Reported measurements

compound	band gap (measured) [eV]
NaCl (Fm-3m, NaCl type)	8.5
CdSnP2 (direct, 298 K)	1.2
Sn3N4 (Fd-3m, γ, spinel, direct, approximate)	1.6
GaAs (free exciton gap plus 3.8 meV exciton binding energy, reflectivity, 1.8 K)	1.5